Values from experiment

| compound | Debye temperature [K], measured |
|---|---|
| Mo (enriched isotope Mo-100, calorimetric) | 440 |